Tm (hcp) | measured | Néel temperature -215 °C
FeTiO3 (R-3, ilmenite) | measured | Néel temperature -215 °C
Fe2O3 (R-3c, hematite, approximate, from lattice parameter anomaly) | measured | Néel temperature 682 °C
AgF2 (predominantly antiferromagnetic below this) | measured | Néel temperature -110 °C
Bi0.5La0.5FeO3 (powder) | measured | Néel temperature 400 °C
BiFeO3 (R3c) | measured | Néel temperature 370 °C
FeS (troilite at room temperature, NiAs-type structure above 140 C) | measured | Néel temperature 327 °C
FeCO3 (siderite) | measured | Néel temperature -238 °C
FeOOH (goethite, approximate, reports vary with sample) | measured | Néel temperature 110 °C
CuFeS2 (I-42d, tetragonal) | measured | Néel temperature 550 °C
BiFeO3 (approximate; canted, weak ferromagnetism) | measured | Néel temperature 370 °C
Fe2O3 (α, hematite) | measured | Néel temperature 680 °C
MnPd (P4/mmm, CuAuI type) | measured | Néel temperature 540 °C
Fe2O3 (hematite, canted antiferromagnet, listed as Curie temperature) | measured | Néel temperature 680 °C
FeS (P-62c, troilite) | measured | Néel temperature 320 °C
Fe2O3 (hematite (α)) | measured | Néel temperature 675 °C
Fe2O3 (R-3c, α, hematite, corundum structure) | measured | Néel temperature 675 °C
FeOOH (α) | measured | Néel temperature 120 °C
Fe2O3 (R-3c, α, hematite, weak parasitic ferromagnetism) | measured | Néel temperature 675 °C
FeOOH (α, goethite, weakly ferromagnetic antiferromagnet, listed as Curie temperature) | measured | Néel temperature 110 °C